{"formula": "GdAl2", "source": "experimental", "Curie temperature [K]": 170}
{"formula": "HoCo4B", "source": "experimental", "Curie temperature [K]": 396}
{"formula": "Nd2(Co0.7Fe0.3)17", "source": "experimental", "Curie temperature [K]": 1090}
{"formula": "Co64V15Si6Al15 (Fm-3m, L2_1 parent phase, parent phase, above martensitic transformation)", "source": "experimental", "Curie temperature [K]": 195}
{"formula": "Ba2FeReO6 (polycrystal, cubic double perovskite, ferrimagnetic transition)", "source": "experimental", "Curie temperature [K]": 315}
{"formula": "Dy (P63/mmc, hcp, ferromagnetic to helical antiferromagnetic transition)", "source": "experimental", "Curie temperature [K]": 85}
{"formula": "Pr0.67Sr0.33MnO3 (approximate)", "source": "experimental", "Curie temperature [K]": 287}
{"formula": "Pr0.5Sr0.5MnO3 (antiferromagnetic charge-ordered below 165 K)", "source": "experimental", "Curie temperature [K]": 255}
{"formula": "Mn2TiO4 (spinel)", "source": "experimental", "Curie temperature [K]": 81}
{"formula": "Ni75.5Al24.5", "source": "experimental", "Curie temperature [K]": 58.1}
{"formula": "Sm2Fe17N3", "source": "experimental", "Curie temperature [K]": 752}
{"formula": "FeCoAs", "source": "experimental", "Curie temperature [K]": 300}
{"formula": "Sr2FeMoO6 (double perovskite, approximate value)", "source": "experimental", "Curie temperature [K]": 415}
{"formula": "Sr0.9La0.1Fe10Al2O19 (P63/mmc, M-type hexaferrite)", "source": "experimental", "Curie temperature [K]": 617}
{"formula": "Sr0.8Ca0.2CoO3", "source": "experimental", "Curie temperature [K]": 286}
{"formula": "MnNiSi0.3Ge0.7", "source": "experimental", "Curie temperature [K]": 440}